Experimental results

formula	unit cell (lab-measured)
Nb6Se20Br6	a = 19.37 Å, b = 13.026 Å, c = 13.598 Å